LiTaO3 by measurement -> piezoelectric coefficient e22 1.9 C/m²
Li2SO4(H2O) (Y-cut, thickness extensional) by measurement -> piezoelectric coefficient e22 0.66 C/m²